{"formula": "Cu3As (β-domeykite, hexagonal)", "source": "experimental", "unit cell": "a = 7.13 Å, c = 7.3 Å"}
{"formula": "CeAs (Fm-3m, NaCl type)", "source": "experimental", "unit cell": "a = 6.078 Å"}
{"formula": "Ru2Si3 (orthorhombic, Ru2Si3 type)", "source": "experimental", "unit cell": "a = 11.057 Å, b = 8.934 Å, c = 5.533 Å"}
{"formula": "BaCr2(P2O7)2 (powder)", "source": "experimental", "unit cell": "a = 6.141 Å, b = 6.19 Å, c = 7.803 Å"}
{"formula": "Ho2GeO5 (monoclinic, unique axis c setting)", "source": "experimental", "unit cell": "a = 14.92 Å, b = 10.57 Å, c = 6.85 Å"}
{"formula": "SiAs (GaTe type, monoclinic)", "source": "experimental", "unit cell": "b = 3.667 Å"}
{"formula": "Al4Ce (orthorhombic)", "source": "experimental", "unit cell": "a = 4.39 Å, b = 13 Å, c = 10.1 Å"}
{"formula": "SrVO2.5 (cubic perovskite)", "source": "experimental", "unit cell": "a = 3.848 Å"}
{"formula": "SiB4 (R-3m, boron-carbide type, 300 K)", "source": "experimental", "unit cell": "a = 6.35 Å, c = 12.69 Å"}
{"formula": "HoIO5(H2O)4 (monoclinic, unique axis c)", "source": "experimental", "unit cell": "a = 7.516 Å, b = 10.4 Å, c = 10.4 Å"}
{"formula": "CuTmPbS3 (orthorhombic)", "source": "experimental", "unit cell": "a = 3.91 Å, b = 12.954 Å, c = 10.078 Å"}
{"formula": "Zn2Te3O8 (monoclinic)", "source": "experimental", "unit cell": "a = 12.71 Å, b = 5.21 Å, c = 11.82 Å"}
{"formula": "V3Ir (Pm-3n, A15)", "source": "experimental", "unit cell": "a = 4.788 Å"}
{"formula": "EuLu2S4 (CaFe2O4 type)", "source": "experimental", "unit cell": "a = 11.836 Å, b = 14.056 Å, c = 3.903 Å"}
{"formula": "Se (monoclinic, second of two monoclinic allotropes)", "source": "experimental", "unit cell": "a = 12.85 Å"}
{"formula": "Mo2B5 (rhombohedral)", "source": "experimental", "unit cell": "a = 3.009 Å, c = 20.92 Å"}